{"formula": "Ni (623 K)", "source": "measured", "thermal conductivity [W/(m K)]": 58}
{"formula": "Pb0.98Cd0.02Se (7.6e+19 carriers per cm³, face-centred cubic, lattice part, n-type, 1% Sb-doped, 298 K)", "source": "measured", "thermal conductivity [W/(m K)]": 2.1}
{"formula": "Al2SiO5 (kyanite, 293 K)", "source": "measured", "thermal conductivity [W/(m K)]": 14}
{"formula": "H2O (ice, below 0 C)", "source": "measured", "thermal conductivity [W/(m K)]": 2.2}